Cu4O(SeO3)3 (monoclinic) | experimental | magnetic order antiferromagnetic
SmVO3 (Pnma, GdFeO3-type perovskite, C-type spin order of V) | experimental | magnetic order antiferromagnetic